Laboratory data

Experiments find that NiO (film, sputtered at 19.4% O2, annealed in oxygen at 600 C, optical transmission) has an optical gap of 3.89 eV.
Experiments find that TmTe (Fm-3m, from absorption) has an optical gap of 0.22 eV.